Reported measurements

TiO2 ((110) face, isosteric heat, for H2, 300 K) by measurement -> heat of adsorption 83 kJ/mol
Fe ((100) face, initial heat, dissociative chemisorption, for N2, 373 to 773 K) by measurement -> heat of adsorption 222 kJ/mol
Ru ((0001) face, desorption energy extrapolated to zero coverage, first-order kinetics, assumed prefactor 1e13 /s, for NH3) by measurement -> heat of adsorption 87 kJ/mol
Cr2O3 ((001) face, for CO) by measurement -> heat of adsorption 45 kJ/mol
Ag (for N2) by measurement -> heat of adsorption 15.1 kJ/mol
Pd ((110) face, desorption energy at coverage 0.1, assumed prefactor 1e13 /s, for Xe, 100 K) by measurement -> heat of adsorption 41.4 kJ/mol
W (polycrystal, zero coverage limit, for CO2, 298 K) by measurement -> heat of adsorption 504 kJ/mol
Pt ((100) face, approximate value, for CO) by measurement -> heat of adsorption 134 kJ/mol
Fe (chemisorption enthalpy, for NH3) by measurement -> heat of adsorption 188 kJ/mol
TiO2 (I41/amd, powder, anatase, 4-coordinated Ti4+ sites at steps, corners and kinks of nanocrystals, outgassed at 673 K, for CO, 303 K) by measurement -> heat of adsorption 69 kJ/mol
C (graphite, isosteric heat, zero coverage, for CH4, 130 K) by measurement -> heat of adsorption 12.3 kJ/mol
Ni ((110) face, desorption energy, beta2 state, for H) by measurement -> heat of adsorption 45 kJ/mol